composition, source, melting point [°C]
Pb (approximate rounded value), measured, 330
Pb (freezing point), measured, 327.3